Laboratory data

[experimental] Nb3Ge (film, 5000 A thick film): superconducting temperature = 21 K
[experimental] La0.75Y0.25 (P63/mmc, dhcp): superconducting temperature = 2 K
[experimental] Ba0.6K0.4BiO3 (perovskite, approximate, stated as near 30 K): superconducting temperature = 30 K
[experimental] Cu10Sn90 (amorphous, metallic glass): superconducting temperature = 7.2 K
[experimental] Ba2Mo15Se19: superconducting temperature = 2.75 K
[experimental] Ta3Pb: superconducting temperature = 17 K
[experimental] PbMo6S6Se2: superconducting temperature = 5 K
[experimental] Nb0.753Ge0.247 (Pm-3n, film, A15, onset): superconducting temperature = 21.2 K
[experimental] Ti0.3V0.7 (Im-3m, bcc): superconducting temperature = 7.3 K
[experimental] Re13W12 (P42/mnm, D8b): superconducting temperature = 5.2 K
[experimental] Mo2N (cubic, fcc): superconducting temperature = 5 K
[experimental] YBa2Cu3O6.7 (oxygen content approximate): superconducting temperature = 55 K